Reported measurements

When Ag (Fm-3m, fcc, 298 K) is measured, the elastic constant C44 is 44 GPa. When Al3Ti (tetragonal) is measured, the elastic constant C44 is 92 GPa. Researchers measured CuCl (F-43m, sphalerite, 300 K) and found that its elastic constant C44 is 14 GPa. When MgO (800 K) is measured, the elastic constant C44 is 150 GPa. Researchers measured NbO2 (293 K) and found that its elastic constant C44 is 94 GPa. When MgO (adiabatic, 298 K) is measured, the elastic constant C44 is 156 GPa. Researchers measured TiB2 (P6/mmm, hexagonal) and found that its elastic constant C44 is 260 GPa. Researchers measured Cu0.98Ge0.02 and found that its elastic constant C44 is 75 GPa.